Table 8. Gap of some solids
Material	Eg (eV)
SrFe₂P₂	0
FeP₄	0.32
FeTe₂	0.92
FeB₄	0